Measured properties

| compound | zone-centre LO phonon [cm⁻¹], experimental |
|---|---|
| ZnO (hexagonal, E1, in the basal plane) | 591 |
| Ge (298 K) | 303 |
| GaN (F-43m, zincblende, 300 K) | 730 |
| GaN (P63mc, wurtzite, A1, along c, 298 K) | 744 |
| CuBr (from phonon structure interval of free-exciton excitation spectrum, low temperature) | 164 |
| RbBr (Fm-3m, NaCl structure, 80 K) | 130 |
| CdS0.54Se0.46 (E1, upper of two modes, in the basal plane) | 294 |
| InN (P63mc, film, wurtzite, A1) | 580 |
| HgTe (F-43m, zincblende, 300 K) | 139 |
| AgI (P63mc, β, wurtzite, A1) | 124 |
| AlN (P63mc, wurtzite, A1, 298 K) | 891 |
| InSb (F-43m, zincblende) | 200 |